Values from experiment

- Ni0.85Au0.15 (film, fcc, 775 Å thick film, 298 K): saturation magnetisation (measured) 0.235 T
- Mn3Ga (I4/mmm, D0_22, 298 K): saturation magnetisation (measured) 0.23 T
- Fe0.942Si0.058: saturation magnetisation (measured) 2.01 T
- Fe: saturation magnetisation (measured) 2.16 T
- FeCo (298 K): saturation magnetisation (measured) 2.4 T
- Y1.03Gd1.29Yb0.68Al0.7Fe4.3O12 (Ia-3d, film, garnet, LPE epitaxial film on {111} Gd3Ga5O12): saturation magnetisation (measured) 0.0175 T
- PtCo (ordered tetragonal): saturation magnetisation (measured) 0.73 T
- FePt (bulk, 0 K): saturation magnetisation (measured) 1.38 T
- Co (293 K): saturation magnetisation (measured) 1.784 T
- Fe78Si12B10 (amorphous, approximate saturation induction): saturation magnetisation (measured) 1.6 T
- Ni0.98Co0.02Fe2O4 (Fd-3m, spinel, spontaneous induction): saturation magnetisation (measured) 0.33 T
- Ni0.799Fe0.170Mo0.031 (79Ni-16Fe-5Mo by weight): saturation magnetisation (measured) 0.79 T
- Fe0.562Ni0.438 (45 wt% Ni, soft magnetic alloy): saturation magnetisation (measured) 1.6 T
- NdFeO3 (orthoferrite, weak net moment of canted antiferromagnet): saturation magnetisation (measured) 0.00616 T
- Co96B4 (P63/mmc, film, hcp): saturation magnetisation (measured) 1.5 T
- Fe82.1Ga17.9 (water-quenched, 298 K): saturation magnetisation (measured) 1.63 T
- MnAl0.9 (film, epitaxial film on GaAs(001) grown at 350 C, chemical order 0.9): saturation magnetisation (measured) 0.333 T
- Ba2Mn2Fe12O22 (Y-type, 298 K): saturation magnetisation (measured) 0.21 T
- LiFe5O8: saturation magnetisation (measured) 0.358 T
- Ba4Zn2Fe36O60 (U-type hexaferrite, 293 K): saturation magnetisation (measured) 0.371 T
- Fe2O3 (hematite, weak net moment of antiferromagnet): saturation magnetisation (measured) 0.00276 T
- Co0.35Fe0.65 (approximate composition, typical value): saturation magnetisation (measured) 2.45 T
- Tm2.15Eu0.85Fe4.45Ga0.55O12 (film): saturation magnetisation (measured) 0.07 T
- CrO2 (293 K): saturation magnetisation (measured) 0.62 T
- Fe (saturation induction, magnetic iron sheet): saturation magnetisation (measured) 2.15 T
- Ni (polycrystal, 10 um grain size): saturation magnetisation (measured) 0.631 T
- Fe0.5Co0.5 (film, nanocrystalline, sputtered): saturation magnetisation (measured) 2.3 T
- Ni0.8068Fe0.1394Ta0.0538: saturation magnetisation (measured) 0.7 T
- Ni (cast, extrapolated to infinite field): saturation magnetisation (measured) 0.652 T
- Y3Fe5O12 (garnet, 0 K): saturation magnetisation (measured) 0.2459 T
- Fe3O4 (magnetite): saturation magnetisation (measured) 0.666 T
- Co (intrinsic saturation induction B-H): saturation magnetisation (measured) 1.79 T